Task: give the experimental result for AlN (P63mc, wurtzite).
Answer: piezoelectric coefficient e15 -0.32 C/m²